Experimental results

Experiments find that PbMoO4 (at 1083 nm, in the basal plane, 292.65 K) has a refractive index of 2.3.
Experiments find that FeAl2O4 (Fd-3m, at 589 nm, spinel) has a refractive index of 1.8.
Experiments find that K0.95Li0.05Ta0.22Nb0.78O3 (at 633 nm, tetragonal perovskite, poled along [001], in the basal plane, 298 K) has a refractive index of 2.3.
Experiment gives GeSe4 (amorphous, at 8000 nm) a refractive index of 2.4.
Experiments find that Ge (at 16000 nm) has a refractive index of 4.
Experiments find that Na3AlF6 (film, cryolite, evaporated film) has a refractive index of 1.4.
Experiments find that KSr2Nb5O15 (tungsten bronze, along c) has a refractive index of 2.2.
Experiment gives H3BO3 (at 589 nm, triclinic, least principal value) a refractive index of 1.3.
Experiments find that Zn4Si2O7(OH)2(H2O) (at 589 nm, hemimorphite, yellow light, middle principal value) has a refractive index of 1.6.
Experiment gives Co3(AsO4)2(H2O)8 (at 589 nm, erythrite, greatest principal value) a refractive index of 1.7.
Experiments find that Rb2Pt(CN)4(H2O)3 (at 589 nm, least principal value) has a refractive index of 1.6.
Experiment gives HgS (at 10600 nm, trigonal, in the basal plane) a refractive index of 2.6.